Q: What melting point has been measured for GaSb (F-43m, zinc blende)?
A: 702 °C.

Task: give the experimental result for Al4Sr (I4/mmm, tetragonal).
Answer: melting point 1040 °C

Q: What melting point has been measured for CoCl2(H2O)6 (incongruent, to dihydrate)?
A: 54.4 °C.

Task: give the experimental result for Fe (bcc).
Answer: melting point 1530 °C